Experiment gives LiCN (298 K) a density of 1.075 g/cm³.

Experiment gives NH4NO3 (ammonia-niter) a density of 1.725 g/cm³.